Values from experiment

Q: What activation energy of diffusion has been measured for Co (for Ni, 1045 to 1321 K)?
A: 269 kJ/mol.

Task: give the experimental result for U0.9Ti0.1 (chemical interdiffusion, for Ti, 1223 to 1348 K).
Answer: activation energy of diffusion 153 kJ/mol

Q: What activation energy of diffusion has been measured for Al (for Cr, 859 to 923 K)?
A: 253 kJ/mol.

Q: What activation energy of diffusion has been measured for Pb (0.12 at.% Ag, for Ag, 500 to 560 K)?
A: 64 kJ/mol.

Task: give the experimental result for V0.995Zr0.005 (polycrystal, for V, 1578 to 1888 K).
Answer: activation energy of diffusion 383.2 kJ/mol

Task: give the experimental result for CaMgSi2O6 (diopside, for Sr, along b).
Answer: activation energy of diffusion 565 kJ/mol

Q: What activation energy of diffusion has been measured for AuZn (β', ordered, for Zn, 701 to 923 K)?
A: 148.2 kJ/mol.

Q: What activation energy of diffusion has been measured for Co81Fe15Ti4 (polycrystal, for Co, 1373 to 1473 K)?
A: 214.4 kJ/mol.

Q: What activation energy of diffusion has been measured for Al (for H, 446 to 681 K)?
A: 54.8 kJ/mol.

Q: What activation energy of diffusion has been measured for NiO (for Ni, 1453 to 2033 K)?
A: 254.1 kJ/mol.

Q: What activation energy of diffusion has been measured for Tl (for Tl, along c)?
A: 95.9 kJ/mol.

Task: give the experimental result for LiNbO3 (through X-cut face, for Tm, along a, 1273 to 1373 K).
Answer: activation energy of diffusion 266 kJ/mol